Reported measurements

compound & method & unit cell \\
\hline
Sr8Al10Ga6Si30 (I-43m, powder, type VIII clathrate, 298 K) & experiment & a = 10.444 Å \\
Cd(NH3)6(ClO4)2 (J1_1 type) & experiment & a = 11.61 Å \\
Mn (film, bct, metastable, epitaxial on Ag (100), about 10 layers) & experiment & a = 2.89 Å, c = 3.31 Å \\
V8O15 (Magneli phase, triclinic, metallic, triclinic, Le Page-Strobel L-cell setting, 298 K) & experiment & a = 5.431 Å, b = 7.017 Å, c = 42.896 Å \\
BaAl2Si2O8 (celsian) & experiment & a = 8.65 Å, b = 13.13 Å \\
Ti46Al20Nb31V2.2Mo0.8 (Pm-3m, B2 (CsCl type), layer in diffusion couple annealed at 1100 C; composition is that of the area examined by electron diffraction) & experiment & a = 3.25 Å \\
NiAsS (Pa-3, gersdorffite-Pa3, pyrite type) & experiment & a = 5.705 Å \\
HfMgMo3O12 (powder, orthorhombic, 298 K) & experiment & a = 9.571 Å, b = 9.483 Å, c = 13.157 Å \\